When Au2Na (Fd-3m, C15 (Cu2Mg type)) is measured, the unit cell is a = 7.79 Å.
When (NH4)2HPO4 (monoclinic) is measured, the unit cell is a = 10.73 Å, b = 6.69 Å, c = 8 Å.
Researchers measured PbCrO4 (crocoite) and found that its unit cell is a = 7.11 Å.
When FeRh (Pm-3m, B2) is measured, the unit cell is a = 2.99 Å.
When Mn1.5SiSe3 (hexagonal) is measured, the unit cell is a = 6.51 Å, c = 13.71 Å.
When CeK(PO3)4 (type II) is measured, the unit cell is a = 7.24 Å, b = 13.17 Å, c = 9.99 Å.
When NpCl4 (tetragonal) is measured, the unit cell is a = 8.25 Å, c = 7.46 Å.
When Nb3Si (Pm-3m, cubic, Cu3Au type) is measured, the unit cell is a = 4.21 Å.
When Pb2(UO2)5O6(OH)2(H2O)4 (sayrite) is measured, the unit cell is a = 10.7 Å, b = 6.96 Å, c = 14.53 Å.
Researchers measured Pu (δ′, body-centred tetragonal, 750 K) and found that its unit cell is a = 3.34 Å, c = 4.45 Å.
Researchers measured PtBi2 (pyrite type) and found that its unit cell is a = 6.7 Å.
Researchers measured CoGe1.5S1.5 (skutterudite) and found that its unit cell is a = 8.02 Å.
When Ti0.301Fe0.699 (P63/mmc, C14 (MgZn2 type), 298 K) is measured, the unit cell is a = 4.78 Å, c = 7.82 Å.
Researchers measured Na8Hg3 (R-3c) and found that its unit cell is a = 9.23 Å, c = 52.64 Å.
Researchers measured LiNbO3 (congruent composition) and found that its unit cell is a = 5.15 Å, c = 13.86 Å.
Researchers measured LiZr2(PO4)3 (high-temperature NASICON phase, high-temperature phase) and found that its unit cell is a = 8.85 Å, c = 22.4 Å.
When PdS (PdS type, tP16) is measured, the unit cell is a = 6.43 Å, c = 6.61 Å.
Researchers measured Ni2PSn (T5, Ni2PSn type) and found that its unit cell is a = 12.69 Å, b = 3.59 Å, c = 5.1 Å.
Researchers measured LiSnS2 (P-3m1) and found that its unit cell is a = 3.67 Å, c = 7.9 Å.
When BaIr4Sb10Sn2 (Im-3, powder, filled skutterudite) is measured, the unit cell is a = 9.28 Å.
When LaSrCuO4 (I4/mmm, powder, K2NiF4 type, nominal Sr content, oxygen content not fixed) is measured, the unit cell is a = 3.76 Å, c = 13.06 Å.
Researchers measured Cs2MnF5(H2O) (298 K) and found that its unit cell is a = 9.74 Å.
When Ni2P2O7 (β, 853 K) is measured, the unit cell is a = 6.5 Å, b = 8.24 Å, c = 4.48 Å.
When Li2CoSiO4 (P2_1/n) is measured, the unit cell is a = 6.28 Å, b = 10.69 Å, c = 5.02 Å.
Researchers measured ZnCl2 (P42/nmc, β) and found that its unit cell is a = 3.7 Å, c = 10.71 Å.
Researchers measured Co5(OH)6(SO4)2 (dehydrated cobalt hydroxysulfate I, green cobalt hydroxybromide type, disordered interlayer) and found that its unit cell is a = 3.15 Å.
Researchers measured U0.5Ho0.5Ga2 (P6/mmm, AlB2 type) and found that its unit cell is a = 4.21 Å, c = 3.98 Å.
When Sr2Be3O5 (orthorhombic) is measured, the unit cell is a = 7.13 Å, b = 9.01 Å, c = 18.5 Å.
When V5Ge3 (P63/mcm, D8_8 type, hot-pressed specimen with 38 at-% Ge) is measured, the unit cell is a = 7.26 Å, c = 4.95 Å.
When ZnAl2Se4 (Fd-3m, spinel, metastable high-pressure phase) is measured, the unit cell is a = 10.61 Å.
Researchers measured Cu2SnS3 (monoclinic) and found that its unit cell is c = 6.67 Å.
Researchers measured NaMgF3 (neighborite, orthorhombic perovskite) and found that its unit cell is a = 5.36 Å, b = 7.68 Å, c = 5.5 Å.